Measurements on LiClO4(H2O)3 (hexagonal) yield a density of 1.9 g/cm³. By experiment, one obtains for FeOOH (I4/m, akaganeite (β), calculated from X-ray cell) a density of 3.6 g/cm³. By experiment, one obtains for Mg1.2Fe0.8SiO4 (Fd-3m, ringwoodite (γ, spinel)) a density of 4.1 g/cm³. Measurements on Na7Ca(Al6Si6O24)(S5)Cl (bystrite) yield a density of 2.4 g/cm³. Measurements on XeF5AsF6 (monoclinic) yield a density of 3.5 g/cm³. Measurements on Si (crystalline, 298 K) yield a density of 2.3 g/cm³. Measurements on ZrC0.97 (Fm-3m, B1) yield a density of 6.6 g/cm³. By experiment, one obtains for Ti (α, 293 K) a density of 4.5 g/cm³. By experiment, one obtains for LiF a density of 2.7 g/cm³. Measurements on La2(CO3)3(H2O)8 (298 K) yield a density of 2.7 g/cm³. By experiment, one obtains for B4C (hexagonal) a density of 2.5 g/cm³. Measurements on S yield a density of 2 g/cm³. By experiment, one obtains for Ag0.81Ce3SnS7 (hexagonal, 530 K) a density of 5.1 g/cm³. By experiment, one obtains for Cu5FeS4 (Pbca, bornite, calculated from X-ray cell) a density of 5.1 g/cm³. Measurements on SiO2 (α-cristobalite (high-temperature form, cubic), 773 K) yield a density of 2.2 g/cm³. By experiment, one obtains for (NH4)2SO4 (orthorhombic, 323 K) a density of 1.8 g/cm³. By experiment, one obtains for SnO2 (cassiterite) a density of 6.9 g/cm³. Measurements on Na2BaMnTiB2Si6O20 (P6/m, tienshanite) yield a density of 3.3 g/cm³. Measurements on KCr(SO4)2(H2O)12 (290 K) yield a density of 1.8 g/cm³. Measurements on ZrB12 (Fm-3m, UB12 type, theoretical, from lattice) yield a density of 3.7 g/cm³. Measurements on SbI3 (printed as specific gravity) yield a density of 4.8 g/cm³. By experiment, one obtains for Ti3Si0.5Al0.5C2 (polycrystal, 298 K) a density of 4.3 g/cm³. By experiment, one obtains for Cu3(CO3)2(OH)2 (azurite) a density of 3.8 g/cm³. Measurements on Ca2Fe3O2(PO4)3(H2O)3 (Cc, mitridatite) yield a density of 3.2 g/cm³.